Reported measurements

compound	saturation magnetisation (experimental) [T]
MnBi (P63/mmc, film, NiAs type, c-axis oriented film, 298 K)	0.83
Ba3Co2Fe24O41 (hexaferrite)	0.34
Fe2O3 (γ (maghemite), 0 K)	0.503
Ba3Co2Fe24O41 (Z-type hexagonal ferrite, 293 K)	0.336